SiO2 (amorphous, film, at 633 nm, undoped PECVD TEOS oxide, optical value at 633 nm) by measurement -> electronic permittivity 2.13